Reported measurements

## Se (298.15 K)
Lab-measured results
heat capacity: 5.987 cal/(mol K)